Laboratory data

Researchers measured Si3N4 (ceramic, hot-pressed, > 95% Si3N4) and found that its density is 3.2 g/cm³.